Q: What unit cell has been measured for PuP2O7 (α, cubic)?
A: a = 8.562 Å.

Task: give the experimental result for YbBa2Cu3O7.02 (orthorhombic, 10 K).
Answer: unit cell a = 3.8 Å, b = 3.872 Å, c = 11.607 Å

Q: What unit cell has been measured for NaAlSi3O8 (high albite, synthetic, grown at 1060 C)?
A: a = 8.156 Å, b = 12.872 Å, c = 7.111 Å.

Task: give the experimental result for Cu2Se (tetragonal, low-temperature phase below 120 C).
Answer: unit cell a = 11.52 Å, c = 11.74 Å